Molybdenum monoboride (MoB) has no forbidden gap: it is a metal. B₁₂As₂ is a wide-gap material whose forbidden gap is 3.47 eV.